Reported measurements

Ta (bcc, for Ta) was studied experimentally, and its interstitial migration energy equals 0.033 eV. As measured, ZnO (singly ionised zinc interstitial donor, for Zn, 453 to 623 K) is found to have an interstitial migration energy of 0.55 eV. As measured, Si (for B, 200 to 250 K) is found to have an interstitial migration energy of 0.58 eV. As measured, AgBr (for Ag) is found to have an interstitial migration energy of 0.1 eV. As measured, Pb (fcc, self-interstitial, for Pb) is found to have an interstitial migration energy of 0.01 eV. Fe (self-interstitial, recovery stage I, for Fe) was studied experimentally, and its interstitial migration energy equals 0.3 eV. AgBr (jump enthalpy, collinear interstitialcy, for Ag) was studied experimentally, and its interstitial migration energy equals 0.042 eV. As measured, AgCl (defect interactions neglected, for Ag) is found to have an interstitial migration energy of 0.134 eV. As measured, AgI (for Ag, along c) is found to have an interstitial migration energy of 0.62 eV. Cu (dumb-bell self-interstitial, for Cu) was studied experimentally, and its interstitial migration energy equals 0.12 eV. Ga (self-interstitial, stage I after low-temperature irradiation, for Ga) was studied experimentally, and its interstitial migration energy equals 0.073 eV. Fe (Im-3m, bcc, for H) was studied experimentally, and its interstitial migration energy equals 0.07 eV. As measured, PbTe (Pb-rich n-type, charged Pb interstitial, for Pb) is found to have an interstitial migration energy of 0.18 eV. As measured, Si (boron-doped, hydrogen diffusing as protons, for H) is found to have an interstitial migration energy of 0.5 eV. As measured, SrF2 (enthalpy, for F) is found to have an interstitial migration energy of 0.93 eV. AgBr (non-collinear interstitialcy, for Ag) was studied experimentally, and its interstitial migration energy equals 0.278 eV. W (bcc, for W) was studied experimentally, and its interstitial migration energy equals 0.054 eV. As measured, AgBr (Fm-3m, rocksalt, collinear interstitialcy jump, for Ag) is found to have an interstitial migration energy of 0.058 eV. As measured, Ga (for Ga) is found to have an interstitial migration energy of 0.073 eV. As measured, Zr (for Zr) is found to have an interstitial migration energy of 0.3 eV. Si (interstitial 3d impurity, migration enthalpy from diffusion, for Ti) was studied experimentally, and its interstitial migration energy equals 1.79 eV. Ge (p-type, electron-irradiated, approximate, for In, 220 to 270 K) was studied experimentally, and its interstitial migration energy equals 0.7 eV. AgBr (corrected for defect association, for Ag) was studied experimentally, and its interstitial migration energy equals 0.11 eV. As measured, AgCl (for Ag) is found to have an interstitial migration energy of 0.15 eV.